Laboratory data

According to lab measurements, EuLu2S4 (I-43d, powder, Th3P4 type) has a unit cell of a = 8.402 Å.
In the laboratory, CaY2Si2O8 shows a unit cell of a = 10.81 Å, c = 8.82 Å.
In the laboratory, PbF2 (Fm-3m, fluorite) shows a unit cell of a = 5.931 Å.
In the laboratory, Rh2FeGe (L21 type, tetragonally distorted) shows a unit cell of a = 5.764 Å, c = 6.191 Å.
According to lab measurements, K2Hg3Ge2S8 (orthorhombic) has a unit cell of b = 9.551 Å.
In the laboratory, Nb4Ni4Si7 (I4/mmm, Co4Zr4Ge7 type) shows a unit cell of a = 12.571 Å, c = 4.988 Å.
According to lab measurements, ThV2O7 (β) has a unit cell of a = 7.216 Å, b = 6.964 Å, c = 22.8 Å.
According to lab measurements, Sr(Fe0.5Re0.5)O3 (tetragonal perovskite) has a unit cell of a = 7.86 Å, c = 7.89 Å.